Experiment gives SiC (ceramic, typical commercial ceramic) a Knoop hardness of 27.5 GPa.
Experiment gives ZrO2 (Fm-3m, fluorite) a Knoop hardness of 12 GPa.
Experiments find that ZrC (Fm-3m, NaCl structure, minimum over indenter orientations and crystal faces) has a Knoop hardness of 19.8 GPa.
Experiments find that TiO2 (tetragonal) has a Knoop hardness of 10.8 GPa.